Reported measurements

| compound | Poisson's ratio, experimental |
|---|---|
| CaSO4 (anhydrite) | 0.27 |
| GaP | 0.24 |
| Pt (isotropic solid, 293 K) | 0.39 |
| Ag (polycrystal, commercial purity, 298 K) | 0.37 |
| Y1.82Th0.09O2.91 (ceramic, single-phase Y2O3 + 9 mol% ThO2, under 1% porosity, 1360 K) | 0.298 |
| Ar (solid, 0 K) | 0.25 |
| CaWO4 (tetragonal, Hill average of single-crystal elastic constants, 293 K) | 0.299 |
| SiC (ceramic, hot pressed, grade SiC-HPN) | 0.155 |
| MgF2 (P42/mnm, rutile) | 0.26 |
| SiO2 (amorphous, pristine silica glass) | 0.15 |
| La (hexagonal) | 0.288 |
| Cd (P63/mmc, close-packed hexagonal, 298 K) | 0.33 |
| FeS2 (pyrite, isotropic mean value for mineral) | 0.16 |
| Sn | 0.332 |
| Au | 0.43 |
| Na0.7WO3 (cubic, Hill average of single-crystal elastic constants, 436 K) | 0.186 |
| SrO (Fm-3m, rock salt, Hill average from single-crystal constants, 300 K) | 0.212 |
| PbS (300 K) | 0.28 |
| C (Fd-3m, polycrystal, diamond, CVD diamond, 300 K) | 0.07 |
| BaSnO3 (ceramic, cubic) | 0.22 |
| CsCl | 0.27 |
| PuO2 (Fm-3m, ceramic, fluorite, corrected to full density, 300 K) | 0.32 |
| C (Fd-3m, diamond, -S12/S11, from single-crystal elastic constants, along [100], 298 K) | 0.1 |
| NaCl | 0.26 |
| RbI (Fm-3m, rock salt, Hill average of measured single-crystal constants, 295 K) | 0.304 |
| Ti (hcp) | 0.33 |
| Rb (Im-3m, bcc, 298 K) | 0.3 |
| SiO2 (amorphous, vitreous silica, under 100 ppm water, 298 K) | 0.165 |
| Pt (polycrystal, 99.99% purity, annealed) | 0.39 |
| MgCaSrYbZn (amorphous) | 0.283 |
| Mg (isotropic) | 0.29 |
| Sm0.20Y0.80S (Fm-3m, NaCl type, along [100]) | 0.044 |